Laboratory data

- HfO2 (monoclinic, bond IId of HfO7 polyhedron, for Hf-O): bond length (lab-measured) 2.254 Å
- Rb2S (for Rb-S): bond length (lab-measured) 3.32 Å